Values from experiment

Measurements on NdMn2Si2 (I4/mmm, powder, ThCr2Si2 type, at 20 kOe, 4.2 K) yield a saturation moment per atom of 1.03 μB.

Measurements on Fe0.765Si0.235 (extrapolated to 0 K) yield a saturation moment per atom of 1.32 μB.

By experiment, one obtains for CrO2 (P42/mnm, rutile, per Cr, as temperature approaches 0 K, 0 K) a saturation moment per atom of 0.667 μB.

By experiment, one obtains for Lu2Fe17 (mean moment per Fe atom) a saturation moment per atom of 1.92 μB.

Measurements on MnSi (helimagnet, moments aligned by field) yield a saturation moment per atom of 0.2 μB.

By experiment, one obtains for Fe2.625Cr0.375Al0.5Si0.5 (spontaneous magnetisation at 300 K, 300 K) a saturation moment per atom of 0.775 μB.

Measurements on CeCuSi (P6/mmm, AlB2 type) yield a saturation moment per atom of 0.417 μB.

By experiment, one obtains for Sr1.7Eu0.3FeMoO6 (Fm-3m, cubic double perovskite, 21.58% Fe/Mo antisite defects, 100 K) a saturation moment per atom of 0.213 μB.

By experiment, one obtains for MnV2O4 (spinel, 4 K) a saturation moment per atom of 0.293 μB.

Measurements on Fe (from saturation magnetisation) yield a saturation moment per atom of 2.22 μB.

Measurements on CuFe2O4 (spinel, slowly cooled, 0 K) yield a saturation moment per atom of 0.186 μB.

By experiment, one obtains for Nd0.5Ca0.2Sr0.3MnO3 (low temperature, high-field data extrapolated to zero field) a saturation moment per atom of 0.46 μB.

Measurements on Co2VSn (Heusler) yield a saturation moment per atom of 0.302 μB.

Measurements on HgCr2Se4 (spinel) yield a saturation moment per atom of 0.806 μB.

By experiment, one obtains for RhNiMnSn (Fm-3m, L2_1 Heusler) a saturation moment per atom of 1.01 μB.

Measurements on Fe3P yield a saturation moment per atom of 1.38 μB.

By experiment, one obtains for Pr2Co15Fe2 (293 K) a saturation moment per atom of 1.62 μB.

By experiment, one obtains for Fe (Im-3m, bcc, 5 K) a saturation moment per atom of 2.18 μB.

Measurements on Co (saturation, low temperature) yield a saturation moment per atom of 1.72 μB.

Measurements on Pr2Co14BH4 (magnetization at 20 kOe, 298 K) yield a saturation moment per atom of 0.948 μB.

By experiment, one obtains for Co2MnSi (film, maximum value, V buffer, annealed near 400 C) a saturation moment per atom of 1.18 μB.

By experiment, one obtains for Fe0.929Al0.071 a saturation moment per atom of 2.05 μB.

By experiment, one obtains for Gd3Fe28.0Cr1.0 (C2/m, powder, 4.2 K) a saturation moment per atom of 1.12 μB.

Measurements on EuO (Fm-3m, NaCl type, 0 K) yield a saturation moment per atom of 3.4 μB.

By experiment, one obtains for Co2FeSi (Fm-3m, L2_1, ordered bulk samples) a saturation moment per atom of 1.5 μB.

Measurements on La2NiMnO6 (film, double perovskite, on LaAlO3, grown at 800 mTorr O2, not fully ordered, 10 K) yield a saturation moment per atom of 0.463 μB.

By experiment, one obtains for NdFe4As12 (Im-3, filled skutterudite, approximate, at 7 T, close to saturation, 2 K) a saturation moment per atom of 0.135 μB.

By experiment, one obtains for MnFeCrO4 (Fd-3m, spinel) a saturation moment per atom of 0.03 μB.

By experiment, one obtains for NiMn2O4 (cation distribution parameter y = 0.74, 4.2 K) a saturation moment per atom of 0.05 μB.

Measurements on Fe0.823Cr0.177 yield a saturation moment per atom of 1.7 μB.

By experiment, one obtains for Ba2Co2Fe12O22 (Y-type hexaferrite) a saturation moment per atom of 0.258 μB.

By experiment, one obtains for Fe (crystalline) a saturation moment per atom of 2.2 μB.